Measured properties

Q: What refractive index has been measured for BeSO4(H2O)4 (at 532.1 nm, along c, 298 K)?
A: 1.4348.

Task: give the experimental result for Mg3Al2(SiO4)3 (pyrope, natural gem variety (Cape ruby)).
Answer: refractive index 1.71